Reported measurements

Pt by measurement -> work function 5.12 eV